ZrBe13 is a metal (E_g = 0 eV).

The band gap of ZrRhSi is 0 eV, as it is metallic.